## Fe2O3 (maghemite, octahedral Fe site, for Fe-O)
Experimental results
bond length: 2.059 Å

## Zn(CN)2 (for Zn-N, 11.4 K)
Experimental results
bond length: 1.969 Å

## Cu (Fm-3m, fcc, for Cu-Cu)
Experimental results
bond length: 2.6 Å

## Tl2Mo6Se6 (P63/m, shortest Mo-Se, for Mo-Se)
Experimental results
bond length: 2.611 Å

## Mg3NF3 (Pm-3m, powder, cubic, for Mg-F)
Experimental results
bond length: 2.108 Å

## TeO2 (amorphous, for Te-O)
Experimental results
bond length: 2 Å

## LiI (Fm-3m, NaCl type (B1), for Li-I)
Experimental results
bond length: 3.025 Å

## CrBr2 (distorted CdI2, four short bonds; two more at 3.00 A, for Cr-Br)
Experimental results
bond length: 2.54 Å

## ZrSiO4 (I41/amd, zircon, for Si-O)
Experimental results
bond length: 1.63 Å

## NaNO3 (uncorrected for thermal motion, for N-O, 298 K)
Experimental results
bond length: 1.245 Å

## BaIrO3 (C2/c, powder, 6H, mean of Ir1O6 corner-sharing octahedron, for Ir-O)
Experimental results
bond length: 1.99 Å

## B2O3 (amorphous, for B-O)
Experimental results
bond length: 1.375 Å

## HSO3F (P212121, for S-F, 123 K)
Experimental results
bond length: 1.54 Å

## Cu6Si6O18(H2O)6 (dioptase, four square planar bonds, for Cu-O)
Experimental results
bond length: 1.96 Å

## (As2O)(SO4)2 (oxygen shared with sulfate, average, for As-O)
Experimental results
bond length: 1.86 Å

## Hg (solid, for Hg-Hg)
Experimental results
bond length: 3.02 Å